Laboratory data

Q: What unit cell has been measured for Gd2Pb3Sn3S12 (orthorhombic)?
A: a = 3.915 Å, b = 20.206 Å, c = 11.556 Å.

Q: What unit cell has been measured for Co2TiO4 (Fd-3m, spinel)?
A: a = 8.42 Å.

Task: give the experimental result for Tl3(TlCl6) (P-31c, trigonal).
Answer: unit cell c = 25.2 Å

Q: What unit cell has been measured for Ni2P (P-62m, Fe2P type, annealed at 700 °C, in Ni-P-Sn multiphase sample)?
A: a = 5.861 Å.